Experimental results

K2Se (298 K) by measurement -> cohesive energy 175 kcal/mol
B2O3 (atomization enthalpy at 298.15 K, 298.15 K) by measurement -> cohesive energy 754.43 kcal/mol
Ir (heat of formation of gaseous atoms) by measurement -> cohesive energy 160 kcal/mol
Li (heat of sublimation of the metal, 298 K) by measurement -> cohesive energy 38.4 kcal/mol
Mo (enthalpy of formation of gaseous atoms) by measurement -> cohesive energy 157 kcal/mol
Fe (Im-3m, bcc, latent heat of sublimation) by measurement -> cohesive energy 99 kcal/mol
Nb (enthalpy of formation of gaseous atoms, 298 K) by measurement -> cohesive energy 185 kcal/mol
Mo (300 K) by measurement -> cohesive energy 157 kcal/mol